MnFeF5(H2O)2 (powder, inverse weberite, Fe3+ site, relative to metallic iron at 300 K, for Fe) was studied experimentally, and its isomer shift equals 0.45 mm/s.
CuFe0.5Ge0.5S2 (I-42m, briartite, against sodium nitroprusside, for Fe) was studied experimentally, and its isomer shift equals 0.85 mm/s.
Mn2SnO4 (Fd-3m, spinel, relative to SnO2, for Sn, 79 K) was studied experimentally, and its isomer shift equals 0.2 mm/s.
As measured, AuF3 (relative to 197Pt/Pt source, liquid helium temperature, for Au) is found to have an isomer shift of -1.1 mm/s.
As measured, FeS2 (Pa-3, pyrite, relative to iron foil, for Fe) is found to have an isomer shift of 0.342 mm/s.
SnBr4 (relative to SnO2, for Sn) was studied experimentally, and its isomer shift equals 1.1 mm/s.